Reported measurements

Q: What band gap has been measured for CdTe (photoluminescence)?
A: 1.51 eV.

Task: give the experimental result for CeFe4As12 (Im-3, polycrystal, filled skutterudite, from resistivity; single crystal metallic above 150 K, electrical resistivity).
Answer: band gap 0.01 eV

Q: What band gap has been measured for GaP (indirect, optical absorption, 298 K)?
A: 2.24 eV.

Q: What band gap has been measured for Cu3AsS3 (I-43m, approximate)?
A: 1.0 eV.

Q: What band gap has been measured for AlAs (300 K)?
A: 2.14 eV.

Task: give the experimental result for Na2SrGeS4 (trigonal).
Answer: band gap 3.8 eV

Task: give the experimental result for ZnFe2O4 (approximate value).
Answer: band gap 1.9 eV

Task: give the experimental result for CuInSe2 (I-42d, film, chalcopyrite, In-rich polycrystalline film, direct).
Answer: band gap 1.02 eV

Task: give the experimental result for LiNbO3 (trigonal).
Answer: band gap 4.0 eV

Task: give the experimental result for InPO4 (orthorhombic).
Answer: band gap 4.5 eV

Q: What band gap has been measured for AlSb (indirect, extrapolated to 0 K, 0 K)?
A: 1.65 eV.

Q: What band gap has been measured for AlSb (near room temperature)?
A: 1.63 eV.

Task: give the experimental result for CuAlS2 (continuum limit of Γ4 exciton series, E parallel to c, excitonic reflectivity, 10 K).
Answer: band gap 3.58 eV

Q: What band gap has been measured for C (C60 fullerite, fcc)?
A: 1.9 eV.

Task: give the experimental result for Mg2Sn (indirect, 300 K).
Answer: band gap 0.22 eV

Q: What band gap has been measured for Cu3SbSe4?
A: 0.29 eV.